PuBe13 has a band gap of 0 eV. It is a metal. TaBe12 is metallic, so its band gap is 0 eV.